Values from experiment

When LiAl (Fd-3m, NaTl type, measured at 300 K, corrected to 10 K for thermal expansion, 10 K) is measured, the unit cell is a = 6.33 Å.
When Y4S3(Si2O7) is measured, the unit cell is a = 11.671 Å, c = 13.587 Å.
When PrVO4 (I41/amd, powder, zircon, 300 K) is measured, the unit cell is a = 7.364 Å, c = 6.466 Å.
When Co2.991Cr0.009O4 (Fd-3m, spinel) is measured, the unit cell is a = 8.076 Å.
When RbFeF4 (β, tetragonal, high-temperature phase) is measured, the unit cell is a = 3.85 Å, c = 6.29 Å.
When Fe1.5Mn0.5Nb (P63/mmc, powder, C14, nominal composition, second phase present) is measured, the unit cell is a = 4.847 Å, c = 7.908 Å.
Researchers measured MgMn2O4 (tetragonally distorted spinel, face-centred pseudo-cubic cell, 1073 K) and found that its unit cell is a = 8.09 Å, c = 9.32 Å.
When NiSi2 (Fm-3m, fluorite type) is measured, the unit cell is a = 5.406 Å.
Researchers measured Na4Li5(BO3)3 and found that its unit cell is a = 12.388 Å, b = 7.296 Å, c = 9.738 Å.
Researchers measured K (Im-3m, bcc, 293 K) and found that its unit cell is a = 5.333 Å.
Researchers measured Mg2TiO4 (Fd-3m, spinel, high-temperature form synthesized at 973 K) and found that its unit cell is a = 8.438 Å.
Researchers measured PbF4 (I4/mmm) and found that its unit cell is a = 4.247 Å, c = 8.028 Å.